When Cu (99.9% commercial copper) is measured, the heat capacity is 24 J/(mol K).
Researchers measured Pr (298.15 K) and found that its heat capacity is 27.48 J/(mol K).
When Fe (listed as c_v, 293 K) is measured, the heat capacity is 25.2 J/(mol K).
When BeO (300 K) is measured, the heat capacity is 25.76 J/(mol K).
When NaNO3 (298 K) is measured, the heat capacity is 92.88 J/(mol K).
When Rb (300 K) is measured, the heat capacity is 31.2 J/(mol K).
Researchers measured NbOCl3 (298 K) and found that its heat capacity is 119.82 J/(mol K).
Researchers measured Ag6Ge10P12 (smoothed by polynomial fit to measured data, 300 K) and found that its heat capacity is 610.4 J/(mol K).
Researchers measured MgO (cubic) and found that its heat capacity is 37.22 J/(mol K).
Researchers measured NaAlO2 (298 K) and found that its heat capacity is 73.3 J/(mol K).
When VO2 (298 K) is measured, the heat capacity is 59 J/(mol K).
Researchers measured SiO2 (cristobalite α) and found that its heat capacity is 44.95 J/(mol K).